Experimental results

In the laboratory, RbGaP2O7 (NaFeP2O7 (I) type) shows a monoclinic angle β of 106 °.

In the laboratory, SiO2 (powder, zeolite ZSM-12) shows a monoclinic angle β of 108 °.

In the laboratory, Fe2(MoO4)3 (monoclinic, space group setting P21/a) shows a monoclinic angle β of 125 °.

In the laboratory, SnCl2(H2O)2 (I, 297 K) shows a monoclinic angle β of 115 °.

In the laboratory, K0.33MoO3 (red bronze) shows a monoclinic angle β of 93 °.

In the laboratory, Mg2Nd4Ti3Si4O22 shows a monoclinic angle β of 101 °.

In the laboratory, Mn2V2O7 shows a monoclinic angle β of 104 °.

According to lab measurements, FePO4(H2O)2 (phosphosiderite) has a monoclinic angle β of 91 °.